In the laboratory, LaAgOS (P4/nmm, for La-O) shows a bond length of 2.37 Å. In the laboratory, Na2CuF4 (shortest equatorial bonds of elongated CuF6 octahedron, for Cu-F) shows a bond length of 1.91 Å. In the laboratory, Nb3Te4 (zigzag chains along c, for Nb-Nb) shows a bond length of 2.97 Å. According to lab measurements, MgI2 (for Mg-I) has a bond length of 2.94 Å. In the laboratory, Mg2SiO4 (Pnma, forsterite, Si-O(1) bond, for Si-O, 1873 K) shows a bond length of 1.623 Å. According to lab measurements, LiI (Fm-3m, NaCl type, for Li-I) has a bond length of 3.02 Å. According to lab measurements, H3PO4 (P21/c, monoclinic, to O(III), for P-O, 298 K) has a bond length of 1.57 Å. According to lab measurements, GdS (Fm-3m, NaCl type (B1), for Gd-S) has a bond length of 2.78 Å. According to lab measurements, SbCl5 (axial, molecular solid, for Sb-Cl, 243 K) has a bond length of 2.33 Å. According to lab measurements, BaN2 (for N-N) has a bond length of 1.22 Å. In the laboratory, Ce2C3 (for C-C) shows a bond length of 1.276 Å. In the laboratory, Sm2O3 (Mn2O3 type, mean M-O distance, six-coordinate metal, for Sm-O) shows a bond length of 2.32 Å. According to lab measurements, Cs (for Cs-Cs, 263 K) has a bond length of 5.309 Å. According to lab measurements, Bi2S3 (bismuthinite, shortest, six-coordinated Bi site, for Bi-S) has a bond length of 2.67 Å. According to lab measurements, Fe4Al18Si8O46(OH)2 (C2/m, staurolite, mean of 4 bonds, for Si-O) has a bond length of 1.641 Å. In the laboratory, Ca(IO3)2(H2O)6 (shortest of three I-O bonds, for I-O) shows a bond length of 1.78 Å.